Reported measurements

| compound | resistivity [μΩ cm], lab-measured |
|---|---|
| U (α, value at 300 K minus value at 4 K, 300 K) | 31 |
| Al0.945Mg0.055 (alloy, composition converted from wt%, 100 K) | 3 |
| Fe0.513Co0.487 (50 wt% Co permendur) | 7 |
| Mo3Si (293 K) | 22 |
| Ni (film, 7.2 um film deposited at 300 C on glass, slight surface oxide, 298 K) | 7.9 |
| Fe (bcc, 293 K) | 10 |
| Cu (film, thin film after annealing at 350 C) | 2.1 |
| Au (ideally pure, 295 K) | 2.2 |